[measured] Co3O4 (298 K): heat capacity = 123 J/(mol K)